Experimental results

| compound | linear thermal expansion coefficient [10⁻⁶/K], experimental |
|---|---|
| TiB2 (above 500 C) | 8.2 |
| SiC (β, 1273 K) | 5.8 |
| HfV2O7 (Pa-3, film, cubic, 428 to 748 K) | -9.9 |
| Ag | 21 |
| AlN (reinforcement particles) | 3.3 |
| Ni75Al21V4 (293 to 1273 K) | 14.5 |
| Al2O3 (R-3c, α (sapphire), along c, 273 to 1473 K) | 9.2 |
| BeO (ceramic, 98% purity, 298 K) | 6.1 |
| MoSi2 (293 to 1343 K) | 8.4 |
| C (Fd-3m, diamond, 300 K) | 1.05 |
| Cu9Al4 (γ) | 17.6 |
| GaSb (300 K) | 6.1 |
| AlAs (F-43m, zincblende, 300 K) | 5.2 |
| KCl0.78Br0.22 | 38.6 |
| HfV2 | 9.9 |
| Co (99.9% purity, 473 K) | 14.2 |